Laboratory data

Experiment gives Pd2MnSb (Fm-3m, L2_1, relative to InSb at 100 K, for Sb, 100 K) an isomer shift of 1.2 mm/s.

Experiments find that Zn2SnO4 (inverse spinel, centre shift including second-order Doppler shift, relative to wurtzite ZnO, site 3 of 3, for Zn) has an isomer shift of -0.0227 mm/s.

Experiment gives K4Fe(CN)6(H2O)3 (relative to metallic iron, for Fe, 168 K) an isomer shift of 0.003 mm/s.

Experiments find that FeNb0.5W0.5O4 (intermediate-valence Fe doublet, relative to Rh matrix, for Fe, 300 K) has an isomer shift of 0.49 mm/s.

Experiment gives Mg0.5Mn0.5Fe2O4 (against Co57 in Pt source, for Fe, 77 K) an isomer shift of 0.12 mm/s.

Experiments find that Fe7S8 (monoclinic pyrrhotite, relative to metallic Fe, 34.5 T sextet, for Fe, 80 K) has an isomer shift of 0.81 mm/s.

Experiment gives CePt2 (195Pt 99 keV transition, relative to Pt metal, for Pt, 4.2 K) an isomer shift of -1.34 mm/s.

Experiment gives Co(NH3)6FeCl6 (against sodium nitroprusside, for Fe, 80 K) an isomer shift of 0.75 mm/s.

Experiments find that LaSr3Fe3O10 (I4/mmm, Ruddlesden-Popper n=3, relative to α-Fe, Fe4+ singlet, for Fe) has an isomer shift of 0.13 mm/s.

Experiment gives Fe2O3 (powder, hematite, against metallic iron; natural, in sedimentary rock, possibly Al/Ti substituted, for Fe, 78 K) an isomer shift of 0.46 mm/s.

Experiment gives Eu2(SO4)3 (against Eu2O3, for Eu, 298 K) an isomer shift of -0.54 mm/s.

Experiments find that SnCl4(H2O)5 (relative to SnO2, for Sn) has an isomer shift of 0.25 mm/s.

Experiment gives SbF3 (relative to InSb, for Sb, 4 K) an isomer shift of -6 mm/s.

Experiment gives Rb2TeCl6 (relative to 125I(Cu) source, for Te, 78 to 80 K) an isomer shift of 1.95 mm/s.

Experiments find that FeSO4(H2O)7 (melanterite, relative to metallic iron; mineral in coal, for Fe, 298 K) has an isomer shift of 1.27 mm/s.

Experiments find that I2Cl6 (against ZnTe, 129I scale, for I) has an isomer shift of 3.5 mm/s.

Experiment gives Eu0.8Gd0.2FeO3 (against Eu2O3, for Eu, 298 K) an isomer shift of -0.3 mm/s.

Experiments find that I2O4 (129I, relative to ZnTe; site with coupling +1125 MHz, for I, 80 K) has an isomer shift of 2.66 mm/s.

Experiments find that SbSBr (relative to CaSnO3, for Sb, 77 K) has an isomer shift of -14.6 mm/s.

Experiments find that CsAuF6 (relative to 197Pt/Pt source, liquid helium temperature, for Au) has an isomer shift of 2.39 mm/s.

Experiments find that Sn (α, relative to SnO2, for Sn) has an isomer shift of 2.1 mm/s.

Experiment gives CuFeS2 (powder, chalcopyrite, relative to alpha-iron; in 15 min leach residue, for Fe, 300 K) an isomer shift of 0.36 mm/s.

Experiment gives Li3.59Ti2.83Fe0.13O7 (Pnma, ramsdellite, vs alpha-Fe; octahedral Fe(II), 15% subspectrum; electrochemically lithiated, for Fe) an isomer shift of 0.95 mm/s.

Experiment gives KFe3AlSi3O10(OH)2 (annite, relative to Fe foil, Fe2+ at M1 site, natural sample with some Fe3+, for Fe, 298 K) an isomer shift of 1.15 mm/s.